Measured properties

formula & method & magnetic order \\
\hline
(Fe0.40Ni0.60)75P16B6Al3 (amorphous) & experiment & ferromagnetic \\
Sr2CoMoO6 (double perovskite) & experiment & antiferromagnetic \\